Pt2Y3 is a metal (Eg = 0 eV). PtSb2 is a narrow-gap material. Its band gap is around 0.1 eV.